When SiC (F-43m, 3C, doping-dependent, 298 K) is measured, the breakdown field is 1.4 MV/cm.
Researchers measured BaTiO3 (film, laser-ablated film 680 nm thick) and found that its breakdown field is 1 MV/cm.
Researchers measured SiC (film, approximate maximum junction field at avalanche microplasma breakdown) and found that its breakdown field is 4 MV/cm.
When LiF (optical-frequency field, bulk, uncertain up to 50%) is measured, the breakdown field is 12.2 MV/cm.
When ZrO2 (film, spray pyrolysis film, about 98 nm, processed at 450 C, approximate value) is measured, the breakdown field is 1.6 MV/cm.
When Al2O3 (ceramic, 99.9% pure, average RMS value at 60 Hz) is measured, the breakdown field is 0.091 MV/cm.
When SiC (P63mc, 6H) is measured, the breakdown field is 2.4 MV/cm.
Researchers measured BN (298 K) and found that its breakdown field is 3.74 MV/cm.
Researchers measured Al2O3 (ceramic, 99% purity ceramic) and found that its breakdown field is 0.15 MV/cm.
Researchers measured Al2O3 (ceramic, 99.5% pure alumina) and found that its breakdown field is 0.1 MV/cm.
When BeO (ceramic) is measured, the breakdown field is 0.096 MV/cm.
When Al2O3 (ceramic, dc, 99.5% Al2O3, 0.63 cm thick, 298 K) is measured, the breakdown field is 0.18 MV/cm.
Researchers measured BeO (ceramic, 99.5% pure, average RMS at 60 Hz) and found that its breakdown field is 0.102 MV/cm.
Researchers measured SiC (P63mc, 4H) and found that its breakdown field is 2.7 MV/cm.
Researchers measured KCl (at 1060 nm, optical breakdown, 30 ps Nd:YAG laser pulses) and found that its breakdown field is 5.86 MV/cm.
Researchers measured Ga2O3 (film, trace Zn-doped, ALD, as deposited, average) and found that its breakdown field is 5.88 MV/cm.
When SrTiO3 (approximate, depends on impurities and flaws, 298 K) is measured, the breakdown field is 0.08 MV/cm.
When Si3N4 (amorphous, film, vapor-phase or sputtered film) is measured, the breakdown field is 10 MV/cm.
When Al2O3 (ceramic, over 99% pure technical ceramic) is measured, the breakdown field is 0.17 MV/cm.
When Si (Fd-3m, diamond) is measured, the breakdown field is 0.23 MV/cm.
When BeO (ceramic) is measured, the breakdown field is 0.138 MV/cm.
When Ta2O5 (film, wet anodized film) is measured, the breakdown field is 6 MV/cm.
When NaCl (at 1060 nm, optical breakdown, 1.06 um laser, 10 ps pulse) is measured, the breakdown field is 20 MV/cm.
When NaBr (along [100], 298 K) is measured, the breakdown field is 0.81 MV/cm.
When Al2O3 (ceramic, 99% alumina, density 3.7 g/cm3) is measured, the breakdown field is 0.17 MV/cm.
Researchers measured Sc2O3 (film, at 5 mA/cm2, 40 nm film grown at 600 C on n-GaN, leaky) and found that its breakdown field is 0.7 MV/cm.
When Al2O3 (α (sapphire), 298 K) is measured, the breakdown field is 0.48 MV/cm.
Researchers measured SiC (P63mc, 4H, donor density 3e16 cm-3, along c, 298 K) and found that its breakdown field is 2.8 MV/cm.
When HfO2 (film) is measured, the breakdown field is 6 MV/cm.
Researchers measured AlN (ceramic, commercial sintered ceramic) and found that its breakdown field is 0.3 MV/cm.
When SiC (P63mc, 4H, doping 1e16 cm-3, along c) is measured, the breakdown field is 2.5 MV/cm.
Researchers measured AlN (ceramic, sintered substrate) and found that its breakdown field is 0.14 MV/cm.